| formula | resistivity [μΩ cm], measured |
|---|---|
| Pr (P63/mmc, α, dhcp (La-type), 298 K) | 68 |
| Ag0.497Pd0.503 (50 wt% Ag, 100 K) | 29.3 |
| Ni (polycrystal, 973.2 K) | 40 |
| ScB2 (approximate, read from a figure, 293 K) | 55 |